Band gap
- NiMn: 0 eV
- BaMnSnS4: 1.9 eV
- Mn0.5Cd0.5S: 2.24 eV
- MnTe: 1.3 eV